Laboratory data

Experiments find that Ca2P2O7(H2O)2 (P-1, bridging oxygen, for P-O) has a bond length of 1.623 Å.